[measured] Cr (Im-3m, bcc): density = 7.16 g/cm³
[measured] ZnAl2O4 (Fd-3m, gahnite, cubic spinel, mineral, specific gravity): density = 4.6 g/cm³
[measured] CuY3SiSe7 (hexagonal, calculated from X-ray cell): density = 5.565 g/cm³
[measured] ZnO (zincite, specific gravity, natural mineral): density = 5.7 g/cm³